formula	standard entropy (experimental) [J/(mol K)]
Ca12Al14O33 (298 K)	1145
Mn3O4 (hausmannite, 298 K)	155.6
EuCl3 (hexagonal)	147
FePO4(H2O)2 (amorphous)	189